Experiments find that La0.5Sr0.5Fe0.5Co0.5O3 (powder, perovskite, Fe4+ singlet, relative to metallic iron at room temperature, for Fe, 298 K) has an isomer shift of 0.08 mm/s.
Experiment gives Mg0.12Fe0.85Ca0.02SiO3 (orthopyroxene, against metallic iron, Fe2+ at M2 site, for Fe, 77 K) an isomer shift of 1.26 mm/s.
Experiment gives CoO (relative to metallic iron; Fe2+ from 57Co decay in CoO source, for Fe) an isomer shift of 1.1 mm/s.
Experiments find that FeN0.105 (Fm-3m, austenite, vs alpha-Fe at room temperature; Fe with no near N neighbours (ordered-model fit), for Fe) has an isomer shift of -0.11 mm/s.
Experiments find that NaIO3(H2O) (127I, relative to ZnTe, for I) has an isomer shift of -0.41 mm/s.
Experiment gives KAu(CN)2 (relative to Au/Pt source at 4.2 K, for Au, 4.2 K) an isomer shift of 3.12 mm/s.
Experiment gives Re (dilute 181Ta impurity in Re, relative to Ta metal, for Ta, 298 K) an isomer shift of -14 mm/s.
Experiments find that LaFeO3 (perovskite, relative to Fe foil, high-spin Fe3+, for Fe, 77 K) has an isomer shift of 0.46 mm/s.
Experiment gives DyMn4Al8 (relative to GdF3 source, 25.6 keV gamma-ray, for Dy, 4.1 K) an isomer shift of 1.5 mm/s.
Experiments find that Y(SrBa)Cu2.49Fe0.01(BO3)0.50O5.50 (P4/mmm, polycrystal, vs metallic Fe at RT; species F, fivefold pyramidal Cu(2) site, for Fe, 298 K) has an isomer shift of 0.289 mm/s.
Experiments find that FeS2 (pyrite, against alpha-Fe; natural mineral in quartzite, for Fe) has an isomer shift of 0.33 mm/s.
Experiments find that FeOOH (for Fe, 77 K) has an isomer shift of 0.46 mm/s.
Experiment gives Zn2TiO4 (inverse spinel, centre shift including second-order Doppler shift, relative to wurtzite ZnO, site 4 of 4, for Zn) an isomer shift of -0.0497 mm/s.
Experiment gives I2Cl4Br2 (against ZnTe source; second iodine site (I'), for I) an isomer shift of 2.82 mm/s.
Experiment gives EuCl3(H2O)6 (against 151EuF3 source; effective shift from line centroid, for Eu, 78 K) an isomer shift of 0.495 mm/s.
Experiments find that EuSO4 (Pnma, BaSO4 type, against monoclinic Eu2O3, 151Eu 21.6 keV, for Eu, 298 K) has an isomer shift of -14.57 mm/s.
Experiments find that EuSO4 (against Eu2O3, for Eu, 0.057 K) has an isomer shift of -14.64 mm/s.
Experiments find that Fe5C2 (χ (Hägg carbide), relative to Fe; site Fe_III, for Fe) has an isomer shift of 0.3 mm/s.
Experiment gives CdFe2O4 (ceramic, against metallic iron, quenched from 1000 C, for Fe, 298 K) an isomer shift of 0.36 mm/s.
Experiment gives NpAl2 (237Np, against NpO2(UO2) source, for Np, 4.2 K) an isomer shift of 6.7 mm/s.
Experiments find that KGdRu(CN)6(H2O)3 (relative to 155Eu/154SmPd3 source at 12 K, for Gd, 12 K) has an isomer shift of 0.6 mm/s.
Experiment gives EuF3 (powder, vs EuF3; sample prepared with NH4HF2, for Eu, 298 K) an isomer shift of 0.007 mm/s.
Experiments find that AuCl (relative to Au/Pt source at 4.2 K; approximate average, for Au, 4.2 K) has an isomer shift of -1.4 mm/s.
Experiment gives EuMg5 (relative to EuF3/SmF3, 151Eu 21.6 keV, for Eu) an isomer shift of -10.2 mm/s.